Laboratory data

Ni6Fe2(OH)16(SO4)(H2O)4 (honessite) by measurement -> unit cell a = 3.083 Å, c = 26.71 Å
Au (cubic) by measurement -> unit cell a = 4.07 Å
Co(OH)1.5Cl0.5 (P-3m1, Cd(OH)2 type) by measurement -> unit cell a = 3.22 Å, c = 5.5 Å
Eu2O2S (P-3m1, powder) by measurement -> unit cell a = 3.869 Å, c = 6.646 Å
Sr0.99La0.01F2.01 (Fm-3m, fluorite) by measurement -> unit cell a = 5.782 Å
SnS2 by measurement -> unit cell c = 5.885 Å
Xe2F3AsF6 (monoclinic) by measurement -> unit cell a = 15.443 Å, b = 8.678 Å, c = 20.888 Å
Cd (P63/mmc, hcp) by measurement -> unit cell a = 2.99 Å, c = 5.62 Å